As measured, V (heat of vaporization at room temperature, 298 K) is found to have a cohesive energy of 5.2 eV per atom.

As measured, Ni (Fm-3m, fcc, 298 K) is found to have a cohesive energy of 4.1 eV per atom.